Researchers measured Si (for Zn) and found that its defect level above the valence band is 0.55 eV.
When Ge (acceptor, substitutional, for Au) is measured, the defect level above the valence band is 0.15 eV.